formula	elastic constant C12 (lab-measured) [GPa]
MgO (293 K)	95
Al2O3 (R-3c, corundum, 900 K)	162